Reported measurements

compound, source, monoclinic angle β [°]
Na3(NO3)(SO4)(H2O) (darapskite), lab-measured, 102.8